Task: give the experimental result for Fe (bcc, interstitial diffusion, for N).
Answer: activation energy of diffusion 0.79473 eV

Q: What activation energy of diffusion has been measured for RbF (low neutron dose, for Kr, 571 to 1000 K)?
A: 1.38 eV.

Task: give the experimental result for MnCl2 (self-diffusion, below 330 C, for Cl, 473 to 603 K).
Answer: activation energy of diffusion 0.95 eV

Q: What activation energy of diffusion has been measured for SiO2 (amorphous, film, oxygen ambient, for As)?
A: 4.7 eV.

Task: give the experimental result for Fe (Im-3m, α, fit to two combined data sets, for H).
Answer: activation energy of diffusion 0.044 eV

Task: give the experimental result for Si (for Sn).
Answer: activation energy of diffusion 4.2 eV

Q: What activation energy of diffusion has been measured for Fe2SiO4 (olivine, M1 site, low-temperature region, for Mg, 1273 to 1398 K)?
A: 1.28 eV.

Task: give the experimental result for Cu (solute diffusion in dilute Cu-Co solid solution, for Co).
Answer: activation energy of diffusion 2.26 eV